Laboratory data

U (α, 298 K) by measurement -> density 19 g/cm³
Li3As (P63/mmc, hexagonal, calculated from crystal structure) by measurement -> density 2.4 g/cm³
KPF6 (Pa-3, α, cubic) by measurement -> density 2.6 g/cm³
MgHPO4(H2O)7 (288 K) by measurement -> density 1.7 g/cm³
Th (298 K) by measurement -> density 12 g/cm³
ZnS by measurement -> density 4.1 g/cm³
Ag0.597Pd0.403 (polycrystal, annealed) by measurement -> density 11 g/cm³
CsPbBi3Se6 (β, hexagonal, calculated from X-ray cell, 173 K) by measurement -> density 6.2 g/cm³
CuSnCrS4 (cubic, X-ray density) by measurement -> density 4.6 g/cm³
Ca2B5SiO9(OH)5 (howlite) by measurement -> density 2.6 g/cm³
Fe2(SO4)3 (given as specific gravity) by measurement -> density 3.1 g/cm³
Cs (298 K) by measurement -> density 1.9 g/cm³
Si3N4 (P31c, α, theoretical (X-ray) density) by measurement -> density 3.2 g/cm³
Hg2P2Se6 (monoclinic, directly measured, not X-ray) by measurement -> density 6 g/cm³
Cu (rolled) by measurement -> density 8.9 g/cm³
Cu2GeS3 (ZnS type, directly measured, not X-ray) by measurement -> density 4.4 g/cm³